{"formula": "CuDy3SnSe7 (hexagonal, calculated from lattice parameters)", "source": "measured", "density [g/cm³]": 7.1505}
{"formula": "TiCl4 (solid state)", "source": "measured", "density [g/cm³]": 2.06}